{"formula": "SrRuO3 (Pnma, orthorhombic perovskite)", "source": "experimental", "density [kg/m³]": 6520}
{"formula": "Tb2(WO4)3 (C2/c)", "source": "experimental", "density [kg/m³]": 7590}
{"formula": "NaBO2 (298 K)", "source": "experimental", "density [kg/m³]": 2460}
{"formula": "Na2SO4(H2O)10 (293 K)", "source": "experimental", "density [kg/m³]": 1490}
{"formula": "Pt0.899Ir0.101 (annealed, composition converted from wt%, 273.15 K)", "source": "experimental", "density [kg/m³]": 21600}
{"formula": "Na2CO3(H2O)10", "source": "experimental", "density [kg/m³]": 1440}
{"formula": "Na (200 K)", "source": "experimental", "density [kg/m³]": 990}
{"formula": "Pr2Zr2O7 (Fd-3m)", "source": "experimental", "density [kg/m³]": 6270}
{"formula": "Mg2SiO4 (Pnma, forsterite, 290 K)", "source": "experimental", "density [kg/m³]": 3230}
{"formula": "Al63.5Cu24.5Fe12 (icosahedral quasicrystal)", "source": "experimental", "density [kg/m³]": 4360}
{"formula": "CaFeSi2O6 (hedenbergite)", "source": "experimental", "density [kg/m³]": 3540}
{"formula": "Er (hcp, 297 K)", "source": "experimental", "density [kg/m³]": 9070}
{"formula": "ZrO2 (monoclinic baddeleyite, 298 K)", "source": "experimental", "density [kg/m³]": 5850}
{"formula": "CrSi2 (P6222, C40)", "source": "experimental", "density [kg/m³]": 4910}
{"formula": "Fe (cubic, 298 K)", "source": "experimental", "density [kg/m³]": 7870}
{"formula": "LiNO3 (solid near melting temperature)", "source": "experimental", "density [kg/m³]": 2310}